| compound | Néel temperature [K], measured |
|---|---|
| TbCu4Al (P6/mmm, CaCu5 type) | 37 |
| Rb2CuCl4 | 13.8 |
| CrSe1.04 | 271 |
| BiFeO3 (R3c, approximate, G-type) | 673 |